Reported measurements

Experiments find that Zr (P63/mmc, alpha, hcp, 573 K) has a thermal conductivity of 18.8 W/(m K).
Experiment gives Ag (very pure, 293 K) a thermal conductivity of 418 W/(m K).
Experiments find that YB12 (293 K) has a thermal conductivity of 27.2 W/(m K).
Experiment gives KGd(WO4)2 (along b, 202 K) a thermal conductivity of 3.6 W/(m K).
Experiment gives Zn (pure, 373 K) a thermal conductivity of 109 W/(m K).
Experiments find that SiO2 (low quartz, in the basal plane, 298 K) has a thermal conductivity of 6.5 W/(m K).
Experiments find that Yb0.06Y2.94Al5O12 (199 K) has a thermal conductivity of 13 W/(m K).
Experiments find that TiNiSn (F-43m, half-Heusler, approximate value, without excess Ni, 298 K) has a thermal conductivity of 9 W/(m K).
Experiment gives Ti2AlC (lattice part, 300 K) a thermal conductivity of 26 W/(m K).
Experiments find that CaCl2(H2O)6 (296 K) has a thermal conductivity of 1.09 W/(m K).
Experiment gives Ti (298 K) a thermal conductivity of 20.1 W/(m K).
Experiments find that C (diamond) has a thermal conductivity of 2092 W/(m K).